Reported measurements

[measured] Mn1.75Mg0.25SnO4 (Fd-3m, spinel): magnetic order = ferrimagnetic
[measured] La1.04Sr1.96Mn2O7 (A-type): magnetic order = antiferromagnetic
[measured] MnPt (ordered f.c. tetragonal, c/a < 1): magnetic order = antiferromagnetic
[measured] Gd5Ge2Si1.54Sn0.46 (Gd5Si4-type orthorhombic (type I)): magnetic order = ferromagnetic